Laboratory data

As measured, Kr (solid) is found to have a band gap of 11.6 eV.